Experimental results

compound, source, activation energy of diffusion [kcal/mol]
"SiO2 (amorphous, silica glass, interstitial molecular oxygen, for O2)", measured, 24